Experimental results

- Nb0.95Ti0.05N0.83C0.04 (Fm-3m, B1 (NaCl), onset; metal ratio nominal, N and C contents analysed): superconducting temperature (experimental) 17.3 K
- Cr73Os27 (Pm-3n, A15): superconducting temperature (experimental) 4.7 K
- YBa2Cu2.6Co0.4O7 (onset; nominal O7): superconducting temperature (experimental) 15 K
- Bi2Sr2Ca2Cu3O10 (I4/mmm, Bi-2223): superconducting temperature (experimental) 110 K
- SmBa2Cu3O7 (onset; nominal O7): superconducting temperature (experimental) 89 K
- In (I4/mmm, A6): superconducting temperature (experimental) 3.396 K
- YBa2Cu3O7 (film, laser-deposited on Y-ZrO2): superconducting temperature (experimental) 89 K
- Y0.9Ca0.1Ba2Cu4O8 (polycrystal): superconducting temperature (experimental) 82 K
- La (cubic): superconducting temperature (experimental) 5.95 K
- (Tl0.5Pb0.5)Sr2(Eu0.9Ce0.1)2Cu2O9 (Tl1222): superconducting temperature (experimental) 40 K
- Ti35Nb50Si12B3 (amorphous): superconducting temperature (experimental) 4 K
- SrTiO3 (superconducting only when reduced or doped): superconducting temperature (experimental) 0.25 K
- Nb0.44Ti0.56 (annealed 16 h at 1300 C): superconducting temperature (experimental) 9 K
- La1.85Sr0.15CuO4 (tetragonal): superconducting temperature (experimental) 36 K
- La0.8Th0.2C1.6 (sesquicarbide, highest reported value, high-pressure synthesis): superconducting temperature (experimental) 14.3 K
- V3Ni (Pm-3n, A15): superconducting temperature (experimental) 0.57 K
- Mo64Re16P10B10 (amorphous, metallic glass): superconducting temperature (experimental) 8.7 K
- Co3Th7 (D10_2): superconducting temperature (experimental) 1.83 K
- HgBa2Ca3Cu4O10 (Hg-1234): superconducting temperature (experimental) 123 K
- Cr0.7Ir0.3: superconducting temperature (experimental) 0.76 K
- RhBi4: superconducting temperature (experimental) 2.7 K
- LaFePO: superconducting temperature (experimental) 6.6 K
- Nb0.494Zr0.277Mo0.229 (Im-3m, polycrystal, bcc β solid solution, quenched): superconducting temperature (experimental) 5.3 K
- Bi2CaSr2Cu2O8 (Ccc2, maximum value): superconducting temperature (experimental) 92 K
- Nb3Ge (film, A15, midpoint, sputtered at 925 C table temperature, contains some disordered second phase): superconducting temperature (experimental) 20.9 K
- Mo2N (γ-Mo2N cubic, approximate): superconducting temperature (experimental) 5 K
- Ce0.95La0.05CoIn5 (onset, nominal La concentration, zero field): superconducting temperature (experimental) 1.8 K
- YBa2Cu2.7Fe0.3O7 (onset; nominal O7): superconducting temperature (experimental) 33 K
- Am: superconducting temperature (experimental) 0.8 K
- Nb3Au0.98Rh0.02: superconducting temperature (experimental) 10.9 K
- C (film, diamond, onset, heavily boron-doped, 7.3e20 cm-3, polycrystalline thick film): superconducting temperature (experimental) 10 K
- NbSnV2 (Pm-3n, A15): superconducting temperature (experimental) 5.5 K